TiO2 (P42/mnm, rutile, mean value) | measured | birefringence 0.287
K2Ni(SO4)2(H2O)6 (at 589 nm, monoclinic Tutton's salt) | measured | birefringence 0.0215
ZrSiO4 (I41/amd, at 589 nm, zircon, high zircon) | measured | birefringence 0.07
AgGaS2 (at 10600 nm) | measured | birefringence 0.054